Experimental results

## K2Te (Fm-3m, CaF2 type)
Experimental results
unit cell: a = 8.17 Å

## Be(NH2)2 (I41/acd, tetragonal)
Experimental results
unit cell: a = 10.17 Å, c = 16.137 Å